The energy gap is 0 eV for OsZrP and 0 eV for YRu4P12.